[experimental] KCl0.402Br0.598 (adiabatic, 673 K): bulk modulus = 13 GPa
[experimental] KI (isothermal, 200 K): bulk modulus = 12 GPa
[experimental] Fe2SiO4 (Fd-3m, powder, γ, spinel, isothermal, assumed K' = 4.0): bulk modulus = 197 GPa
[experimental] Pd: bulk modulus = 187 GPa
[experimental] Rb (300 K): bulk modulus = 2.3 GPa
[experimental] MnCO3: bulk modulus = 107 GPa
[experimental] LiBr (Fm-3m, rocksalt, isothermal, from compiled compressibilities, 298 K): bulk modulus = 24 GPa
[experimental] TlBF4: bulk modulus = 17 GPa
[experimental] Mg0.99Si0.99Al0.02O3 (perovskite, 1% Al2O3, Birch-Murnaghan fit with K'=4, 298 K): bulk modulus = 242 GPa
[experimental] Ge: bulk modulus = 79 GPa
[experimental] Co (298 K): bulk modulus = 186 GPa
[experimental] Bi12GeO20: bulk modulus = 63 GPa